Laboratory data

- CuFeS2 (I-42d, chalcopyrite, for Fe-S): bond length (measured) 2.3 Å